Table 8. Energy gap of some solids
Material	$E_g$ (eV)
CuCr2Se4	0
HgCr2Se4	0.84